Measured properties

When Mn15Si26 (343 K) is measured, the thermal conductivity is 0.075 W/(cm K).
Researchers measured KH2AsO4 (tetragonal, along c, 182 K) and found that its thermal conductivity is 0.0165 W/(cm K).
When C (amorphous, 273.2 K) is measured, the thermal conductivity is 0.015 W/(cm K).
Researchers measured ZrO2 (500 K) and found that its thermal conductivity is 0.02 W/(cm K).
When SiO2 (quartz, in the basal plane, 273 K) is measured, the thermal conductivity is 0.068 W/(cm K).
Researchers measured Cd (P63/mmc, hcp, in the basal plane) and found that its thermal conductivity is 1.04 W/(cm K).
When Er (provisional value, in the basal plane, 273.2 K) is measured, the thermal conductivity is 0.127 W/(cm K).
Researchers measured Bi (R-3m, A7, 291 K) and found that its thermal conductivity is 0.081 W/(cm K).
When SiC (P63mc, 6H, N-doped, 5e16 cm-3, in the basal plane, 300 K) is measured, the thermal conductivity is 3.6 W/(cm K).
When VSi2 (polycrystal, 343 K) is measured, the thermal conductivity is 0.502 W/(cm K).
When TaC (cubic) is measured, the thermal conductivity is 0.22 W/(cm K).
Researchers measured Y3Al5O12 (cubic, Nd-doped laser crystal) and found that its thermal conductivity is 0.13 W/(cm K).
Researchers measured C (Fd-3m, diamond, type IIa, maximum against temperature, 83 K) and found that its thermal conductivity is 120 W/(cm K).
When AgSbTe2 (lattice part, 298 K) is measured, the thermal conductivity is 0.006 W/(cm K).
When GaAs is measured, the thermal conductivity is 0.43 W/(cm K).
When Al2O3 (listed as alumina, separately from sapphire, 76 K) is measured, the thermal conductivity is 1.5 W/(cm K).
Researchers measured InAs (doped, conductivity 3000 S/cm, 298 K) and found that its thermal conductivity is 0.315 W/(cm K).
Researchers measured UN (Fm-3m, NaCl type, 1023 K) and found that its thermal conductivity is 0.2 W/(cm K).
When Al2O3 (ceramic, substrate ceramic) is measured, the thermal conductivity is 0.26 W/(cm K).
When Fe3O4 (magnetite, as-grown, vacancy concentration 2.6e20 cm-3, 300.51 K) is measured, the thermal conductivity is 0.071 W/(cm K).
When CaF2 (polycrystal, cast) is measured, the thermal conductivity is 0.08 W/(cm K).
When PbTe (Fm-3m, rocksalt, 300 K) is measured, the thermal conductivity is 0.02 W/(cm K).
Researchers measured SrTiO3 (along [100], 200 K) and found that its thermal conductivity is 0.141 W/(cm K).
Researchers measured H2O (P63/mmc, ice Ih, 213.15 K) and found that its thermal conductivity is 0.03 W/(cm K).
When AlN (P63mc, wurtzite, 298 K) is measured, the thermal conductivity is 3.5 W/(cm K).
When MgO (ceramic, 673 K) is measured, the thermal conductivity is 0.16 W/(cm K).
Researchers measured Ge (intrinsic, 300 K) and found that its thermal conductivity is 0.58 W/(cm K).
Researchers measured Mo (473 K) and found that its thermal conductivity is 1.246 W/(cm K).
Researchers measured Al2O3 (ceramic, 99 wt% Al2O3 ceramic, 573 K) and found that its thermal conductivity is 0.159 W/(cm K).
Researchers measured Fe (at least 99.9% pure, 6 K) and found that its thermal conductivity is 4.42 W/(cm K).
Researchers measured Cr (900 K) and found that its thermal conductivity is 0.678 W/(cm K).
Researchers measured Sn (high-purity specimen, 100 K) and found that its thermal conductivity is 0.853 W/(cm K).